Measured properties

Experiment gives CdTe (F-43m, zincblende, at 1 kHz) a static permittivity of 10.9.
Experiment gives Pb1.2Ca1.8MgNb2O9 (ceramic, at microwave frequency) a static permittivity of 73.
Experiments find that RbHSO4 (epsilon11, at 100 kHz, along x1, 298 K) has a static permittivity of 7.
Experiment gives HfO2 (film, mixed monoclinic and orthorhombic, at 100 kHz, ALD film annealed at 900 C, 298 K) a static permittivity of 16.
Experiment gives Li2B4O7 (constant stress (unclamped), along c, 298 K) a static permittivity of 10.1.
Experiment gives CuBr (F-43m, zincblende) a static permittivity of 6.6.
Experiments find that Pb0.91La0.09Zr0.65Ti0.35O3 (ceramic) has a static permittivity of 5700.
Experiments find that Ba3ZnNb2O9 (ceramic, at microwave frequency) has a static permittivity of 41.
Experiment gives CaMoO4 a static permittivity of 10.79.
Experiment gives SiC (β) a static permittivity of 10.
Experiments find that KH2PO4 (298 K) has a static permittivity of 30.
Experiment gives HfO2 (film, crystalline anodic oxide film) a static permittivity of 21.
Experiment gives SiO2 (α-quartz, constant stress, in the basal plane) a static permittivity of 4.5.
Experiment gives Ba2TbTaO6 (ceramic, microwave) a static permittivity of 35.5.
Experiment gives RbCl a static permittivity of 5.2.
Experiments find that Bi3NbO7 (cubic fluorite) has a static permittivity of 100.